Forbidden gap
- Ga0.51In0.49P: 1.9 eV
- Ba2InSbSe5: 1.92 eV